Measured properties

compound	density (experimental) [g/cm³]
Ba(Zn0.33Ta0.67)O3 (perovskite-type)	7.953
CaCuSi4O10 (P4/ncc, cuprorivaite)	3.08